La4InSbS9
Band gap: 2.07 eV

Ga0.2In0.8Sb
Band gap: 0.23 eV